Measured properties

composition, source, unit cell
"Dy2O3 (Ia-3, D5_3 (bixbyite type))", lab-measured, a = 10.63 Å
Ca5(PO4)3F (fluorapatite), lab-measured, "a = 9.382 Å, c = 6.88 Å"